Reported measurements

[experimental] GaAs (film, 6.1e+15 carriers per cm³, n-type epitaxial layer, 3 kG, carrier density at 300 K, Hall, 77 K): electron mobility = 33000 cm²/(V s)
[experimental] InN (film, 2e+20 carriers per cm³, n-type, ECR-assisted MOMBE, Hall): electron mobility = 100 cm²/(V s)
[experimental] Cd0.85Zn0.15S: electron mobility = 235 cm²/(V s)
[experimental] Mg2Si0.2Sn0.8 (polycrystal, 1.8e+20 carriers per cm³, n-type, Sb-doped, Mg excess, 298 K): electron mobility = 69.4 cm²/(V s)
[experimental] SiC (P63mc, 4H, drift, 300 K): electron mobility = 1140 cm²/(V s)
[experimental] GaN (film, 2.4e+17 carriers per cm³, n-type, HVPE film on sapphire, Hall, 300 K): electron mobility = 633 cm²/(V s)
[experimental] GaAs (2.2e+17 carriers per cm³, S-diffused n-type layer, maximum in depth profile, Hall, 298 K): electron mobility = 3930 cm²/(V s)
[experimental] In2O3 (film, 2e+20 carriers per cm³, doped 1 at.% Zn, spray pyrolysis, annealed 250 C 1 h, Hall, 298 K): electron mobility = 0.93 cm²/(V s)
[experimental] Ga2S3 (β, n-type, 300 K): electron mobility = 30 cm²/(V s)
[experimental] Y0.25Sb1.75Te3 (film, 4.6e+17 carriers per cm³, n-type, sputtered film, Hall): electron mobility = 10.699 cm²/(V s)
[experimental] InSb (purest available material, drift, 300 K): electron mobility = 77000 cm²/(V s)
[experimental] InP (film, 3.3e+16 carriers per cm³, n-type, unintentionally doped, MBE epitaxial layer, 300 K): electron mobility = 3530 cm²/(V s)